Reported measurements

compound	refractive index (lab-measured)
As40S45Se15 (amorphous, film, at 632.8 nm, before light exposure)	2.567